Experiment gives La2CuO4 (approximate, varies with oxygen content and sample) a Néel temperature of 200 K.

Experiments find that U0.5Th0.5Sb2 has a Néel temperature of 104 K.

Experiments find that GdFe6Ge6 has a Néel temperature of 482 K.

Experiment gives NiO (Fm-3m, rocksalt, bulk, approximate) a Néel temperature of 520 K.

Experiments find that CrSb has a Néel temperature of 670 K.

Experiments find that CePtSn (Pnma, TiNiSi type, upper of two antiferromagnetic transitions, second at 5 K) has a Néel temperature of 7.5 K.

Experiment gives LaVO3 (powder, perovskite, weak spontaneous magnetization already appears below 148 K) a Néel temperature of 142 K.

Experiment gives HoNi2Si2 a Néel temperature of 4.3 K.

Experiment gives Fe0.741Mn0.259 (fcc) a Néel temperature of 400 K.

Experiments find that UNi2Si2 (I4/mmm, ThCr2Si2 type) has a Néel temperature of 124 K.

Experiments find that Mn3La2(NO3)12(H2O)24 has a Néel temperature of 0.23 K.

Experiments find that Mn3Zn0.5Ge0.5N has a Néel temperature of 530 K.

Experiments find that Cr3Se4 (C2/m, monoclinic) has a Néel temperature of 82 K.

Experiments find that FeF2 has a Néel temperature of 78 K.

Experiment gives CsNiF3 (P63/mmc, BaNiO3 type, three-dimensional ordering of ferromagnetic chains) a Néel temperature of 2.6 K.

Experiment gives NH4Fe2F6 (Pnma, orthorhombic modified pyrochlore) a Néel temperature of 19 K.